Measurements on MgCO3 (magnesite, 298.15 K) yield a standard entropy of 66 J/(mol K).
By experiment, one obtains for SrI2 (298 K) a standard entropy of 159 J/(mol K).
Measurements on MoS2 (P63/mmc, molybdenite, C7, 298.15 K) yield a standard entropy of 63 J/(mol K).
By experiment, one obtains for UO3 (γ, 298 K) a standard entropy of 96 J/(mol K).
Measurements on Ag3AsS3 (R3c, proustite, 298 K) yield a standard entropy of 303 J/(mol K).
Measurements on CsO2 (298 K) yield a standard entropy of 146 J/(mol K).
Measurements on Sb (R-3m, As type, 298 K) yield a standard entropy of 46 J/(mol K).
Measurements on Al2Si2O5(OH)4 (halloysite, 298 K) yield a standard entropy of 203 J/(mol K).
Measurements on Be (alpha, 298.15 K) yield a standard entropy of 9.4 J/(mol K).
By experiment, one obtains for Bi2S3 (orthorhombic, 298 K) a standard entropy of 200 J/(mol K).
By experiment, one obtains for SnO2 (298 K) a standard entropy of 49 J/(mol K).
Measurements on ZnSO4(H2O)1 (monoclinic, 298 K) yield a standard entropy of 146 J/(mol K).
Measurements on NH4I (cubic, 298 K) yield a standard entropy of 113 J/(mol K).
Measurements on LaCl3(H2O)7 (triclinic) yield a standard entropy of 463 J/(mol K).
Measurements on Mg3Si2O5(OH)4 (antigorite, 298.15 K) yield a standard entropy of 220 J/(mol K).
Measurements on S (α, orthorhombic, 298 K) yield a standard entropy of 32 J/(mol K).